Experimental results

Ge (film, indicative value, depends on deposition) | measured | refractive index 4
Zn2TiO4 (at 589 nm) | measured | refractive index 2.2
MgCa(CO3)2 (at 589 nm, in the basal plane) | measured | refractive index 1.7
Ge (film, at 2000 nm, substrate at 30 C) | measured | refractive index 4.4